HfC (liquid metal, in vacuum, with Fe, 1823 K) | experimental | work of adhesion 2.87 J/m²
TiC (ceramic, liquid metal, reactive wetting, after 120 min in argon, with Al0.904Cu0.096, 1073 K) | experimental | work of adhesion 1.311 J/m²